Reported measurements

In the laboratory, CuSO4(H2O)5 (chalcanthite, 298 K) shows a standard entropy of 300.4 J/(mol K).

According to lab measurements, NaAlSi3O8 (low albite, 298 K) has a standard entropy of 210.1 J/(mol K).

In the laboratory, Y (298 K) shows a standard entropy of 44.54 J/(mol K).

In the laboratory, TiO2 (rutile, 298 K) shows a standard entropy of 50.62 J/(mol K).